[experimental] Hg0.2Pb0.8 (Fm-3m, fcc solid solution, X-ray density): density = 11.8 g/cm³
[experimental] Cu (wire, given as specific gravity): density = 8.9 g/cm³
[experimental] U3Si (tetragonal, theoretical density): density = 15.58 g/cm³
[experimental] CeErPbSi2S8 (trigonal, calculated from lattice parameters): density = 4.549 g/cm³
[experimental] BaHPO4 (orthorhombic, 288 K): density = 4.165 g/cm³
[experimental] Th (fcc): density = 11.72 g/cm³
[experimental] TiC (ceramic, hot-pressed): density = 4.9 g/cm³
[experimental] LaH3: density = 5.26 g/cm³
[experimental] BeAl2O4 (orthorhombic, theoretical (full) density): density = 3.76 g/cm³
[experimental] NaBeSi3O7(OH) (C2/c, eudidymite): density = 2.55 g/cm³
[experimental] Ca2B6O11(H2O)5 (colemanite, specific gravity): density = 2.4 g/cm³
[experimental] Ca(UO2)2(PO4)2(H2O)10.5 (I4/mmm, autunite, calculated from X-ray cell for 10.5 H2O): density = 3.14 g/cm³
[experimental] Cu1.76S (digenite): density = 5.546 g/cm³
[experimental] Si3N4 (ceramic, hot pressed, given as specific gravity): density = 3.2 g/cm³
[experimental] TiO2 (I41/amd, anatase, given as relative density): density = 3.84 g/cm³
[experimental] (NH4)Al(SO4)2(H2O)12 (Pa-3, tschermigite): density = 1.65 g/cm³
[experimental] Y (hexagonal): density = 4.472 g/cm³
[experimental] Mg5(BO3)O(OH)5(H2O)2 (wightmanite): density = 2.59 g/cm³
[experimental] MnF2 (P42/mnm, rutile, 298 K): density = 3.891 g/cm³
[experimental] Y3Fe5O12 (Ia-3d, garnet, 298 K): density = 5.17 g/cm³
[experimental] Pd (spectroscopically pure, 293 K): density = 12.027 g/cm³
[experimental] Ni2(CO3)(OH)2(H2O) (otwayite): density = 3.41 g/cm³
[experimental] Ba4GeSb2Se11 (orthorhombic): density = 5.404 g/cm³
[experimental] Th(AsO3)4 (α, orthorhombic): density = 4.32 g/cm³
[experimental] LaGa0.68Sn0.31Sb2 (LaSn0.75Sb2 type): density = 6.957 g/cm³
[experimental] MgSO4(H2O) (kieserite, calculated from unit cell): density = 2.571 g/cm³
[experimental] BiPO4 (P3121, ximengite): density = 5.534 g/cm³
[experimental] Mn3(AsO4)(OH)4 (flinkite): density = 3.87 g/cm³
[experimental] FeCO3 (R-3c, siderite, specific gravity): density = 3.9 g/cm³
[experimental] Mg(BO2)2(H2O)3 (P42/m, pinnoite, calculated from measured unit cell): density = 2.29 g/cm³
[experimental] TiCl2: density = 3.1 g/cm³
[experimental] CuH (P63mc, wurtzite): density = 6.39 g/cm³